Laboratory data

| compound | melting point [°C], lab-measured |
|---|---|
| Sb2O3 (orthorhombic) | 655 |
| K0.3Na0.7NO2 (solid solution at melting-curve minimum) | 230.5 |
| Zn (hexagonal) | 419.6 |
| SrClF (tetragonal) | 962 |